Experiment gives (NH4)3FeF6(H2O) (for Fe) an effective paramagnetic moment of 5.9 μB.